Values from experiment

Experiments find that C (P63/mmc, graphite) has a work function of 4.81 eV.

Experiments find that Cd (P63/mmc, hcp) has a work function of 4.01 eV.

Experiments find that W ((100) face) has a work function of 4.4 eV.

Experiment gives C (mean of literature values) a work function of 4.39 eV.